Experiments find that Fe (bcc, 520 K) has an elastic constant C11 of 230 GPa. Experiments find that LiF (Fm-3m, NaCl structure, 973 K) has an elastic constant C11 of 43.8 GPa. Experiments find that W has an elastic constant C11 of 501 GPa. Experiment gives Nd3Ga5O12 (Ia-3d, garnet) an elastic constant C11 of 277.8 GPa. Experiment gives InSb (F-43m, zincblende, 600 K) an elastic constant C11 of 59.06 GPa. Experiments find that Pr (P63/mmc, α-La type (dhcp)) has an elastic constant C11 of 49.4 GPa. Experiments find that KB5O8(H2O)4 (orthorhombic, 293 K) has an elastic constant C11 of 58.2 GPa. Experiment gives Fe3O4 (magnetite, 298 K) an elastic constant C11 of 270 GPa. Experiment gives Ta (300 K) an elastic constant C11 of 267 GPa. Experiment gives Mo (298 K) an elastic constant C11 of 459 GPa. Experiment gives KF (Fm-3m, NaCl structure, adiabatic, 4.2 K) an elastic constant C11 of 75.7 GPa. Experiment gives Ta (298 K) an elastic constant C11 of 262 GPa. Experiments find that Pd (298 K) has an elastic constant C11 of 224 GPa. Experiments find that Zn (hexagonal, adiabatic, 500 K) has an elastic constant C11 of 146.48 GPa. Experiments find that HgTe (cubic) has an elastic constant C11 of 53.6 GPa. Experiment gives TaC an elastic constant C11 of 595 GPa. Experiments find that Ti0.7Nb0.3 (Im-3m, β (bcc)) has an elastic constant C11 of 137 GPa. Experiments find that BeO (P63mc, wurtzite, 298 K) has an elastic constant C11 of 460.6 GPa. Experiment gives ZrSiO4 (I41/amd, zircon, nonmetamict) an elastic constant C11 of 423.7 GPa. Experiments find that MgO (Fm-3m, periclase, 298 K) has an elastic constant C11 of 286 GPa. Experiments find that AlN (hexagonal, extracted by fitting measured SAW data) has an elastic constant C11 of 390 GPa. Experiment gives ZnAl2O4 (Fd-3m, spinel, 298 K) an elastic constant C11 of 295 GPa. Experiments find that CuZn (bcc, ordered) has an elastic constant C11 of 129.1 GPa. Experiments find that CaF2 (Fm-3m, fluorspar, 298 K) has an elastic constant C11 of 164.4 GPa. Experiment gives LiTaO3 an elastic constant C11 of 230 GPa. Experiments find that MgAl5.2O8.8 (Fd-3m, spinel, 298 K) has an elastic constant C11 of 298.6 GPa. Experiment gives Pd (adiabatic, 300 K) an elastic constant C11 of 227.1 GPa. Experiments find that Cu0.98Ge0.02 has an elastic constant C11 of 163.1 GPa. Experiment gives CaF2 (Fm-3m, CaF2 type, 295.5 K) an elastic constant C11 of 164.94 GPa. Experiments find that RbBr (fcc, isothermal, converted from adiabatic, 300 K) has an elastic constant C11 of 30.98 GPa. Experiments find that W has an elastic constant C11 of 513 GPa. Experiment gives Fe (Im-3m, bcc) an elastic constant C11 of 243.2 GPa.